Experimental results

## Sm (along c, 293 K)
Measured results
linear thermal expansion coefficient: 19 10⁻⁶/K

## NdBa0.5Sr0.5Co1.8Cu0.2O5.42 (P4/mmm, ceramic, tetragonal double perovskite, mean, in air, 873 to 1173 K)
Measured results
linear thermal expansion coefficient: 25.26 10⁻⁶/K

## Mg (83 to 273 K)
Measured results
linear thermal expansion coefficient: 21.11 10⁻⁶/K

## SiO2 (amorphous, film, PECVD, approximate)
Measured results
linear thermal expansion coefficient: 2.3 10⁻⁶/K

## Yb (polycrystal, 5.97 K)
Measured results
linear thermal expansion coefficient: 0.262 10⁻⁶/K

## W (273 to 2048 K)
Measured results
linear thermal expansion coefficient: 5.18 10⁻⁶/K

## BeO (ceramic, 773 to 1273 K)
Measured results
linear thermal expansion coefficient: 9.7 10⁻⁶/K

## Ir (298 to 573 K)
Measured results
linear thermal expansion coefficient: 6 10⁻⁶/K

## Fe (cubic, 273 to 293 K)
Measured results
linear thermal expansion coefficient: 11.5 10⁻⁶/K

## Ba8Cu6Ge40 (Pm-3n, type-I clathrate, 100 to 400 K)
Measured results
linear thermal expansion coefficient: 12.49 10⁻⁶/K

## KNO3 (II, tensor component alpha33, 93 to 293 K)
Measured results
linear thermal expansion coefficient: 16 10⁻⁶/K

## Ba8Ga16Ge30 (clathrate type I, p-type, 100 to 400 K)
Measured results
linear thermal expansion coefficient: 9.74 10⁻⁶/K

## V (288 to 298 K)
Measured results
linear thermal expansion coefficient: 8.95 10⁻⁶/K

## Sn (tetragonal, 293 to 313 K)
Measured results
linear thermal expansion coefficient: 23 10⁻⁶/K

## Be (in the basal plane, 773 K)
Measured results
linear thermal expansion coefficient: 21.5 10⁻⁶/K

## Ge (100 K)
Measured results
linear thermal expansion coefficient: 2.3 10⁻⁶/K

## Sr (298 K)
Measured results
linear thermal expansion coefficient: 22.5 10⁻⁶/K

## Th (mean, mostly over 0-100 C)
Measured results
linear thermal expansion coefficient: 11.1 10⁻⁶/K

## Dy (close packed hexagonal, 298 to 773 K)
Measured results
linear thermal expansion coefficient: 10.3 10⁻⁶/K

## Al6Si2O13 (Pbam, mullite)
Measured results
linear thermal expansion coefficient: 5.7 10⁻⁶/K

## Pd
Measured results
linear thermal expansion coefficient: 11 10⁻⁶/K

## ZrC (face-centred cubic)
Measured results
linear thermal expansion coefficient: 6.93 10⁻⁶/K

## Cu0.53Ni0.47 (wrought, nominal 55 wt% Cu, 293 to 373 K)
Measured results
linear thermal expansion coefficient: 14.9 10⁻⁶/K

## ZrB2 (ceramic, 298 to 2273 K)
Measured results
linear thermal expansion coefficient: 7.7 10⁻⁶/K

## MgO (ceramic, mean up to the stated temperature)
Measured results
linear thermal expansion coefficient: 15.9 10⁻⁶/K

## YAlO3 (deformed perovskite, along a)
Measured results
linear thermal expansion coefficient: 4.2 10⁻⁶/K

## NH4H2PO4 (tetragonal, along a, 298 K)
Measured results
linear thermal expansion coefficient: 34 10⁻⁶/K

## Al4.78Si1.22O9.61 (mullite, undoped fused-mullite, x = 0.39, along b, 573 to 1173 K)
Measured results
linear thermal expansion coefficient: 5.6 10⁻⁶/K

## Bi (along a, 500 K)
Measured results
linear thermal expansion coefficient: 12.1 10⁻⁶/K

## S (orthorhombic, along b, 298 K)
Measured results
linear thermal expansion coefficient: 86 10⁻⁶/K

## ZnS (polycrystal, 298 to 673 K)
Measured results
linear thermal expansion coefficient: 7.5 10⁻⁶/K

## Sn (I41/amd, β, along a)
Measured results
linear thermal expansion coefficient: 15.4 10⁻⁶/K